Experimental results

formula & method & resistivity [μΩ cm] \\
\hline
VB (orthorhombic) & experiment & 35 \\
Rb (293 K) & experiment & 12 \\
NbC0.855 (ceramic, pressed and sintered powder, 298 K) & experiment & 135 \\
Pt (ideal resistivity, impurity part subtracted, average of several measurements, 273.15 K) & experiment & 9.8 \\
Au (printed as conductivity, 273 K) & experiment & 2 \\
Ti (polycrystal, 75 K) & experiment & 4.1 \\
Pt0.798Ir0.202 (nominal composition, converted from wt%) & experiment & 31 \\
Cu (printed as conductivity, 293 K) & experiment & 1.7 \\
Ni (film, electroplated, over 99% Ni) & experiment & 7 \\
MoSi2 (film, co-sputtered alloy, sintered at 1000 C) & experiment & 100 \\
U (Cmcm, orthorhombic α (A20), 293 K) & experiment & 31 \\
Cu0.8041Zn0.1959 (solid solution) & experiment & 5.5 \\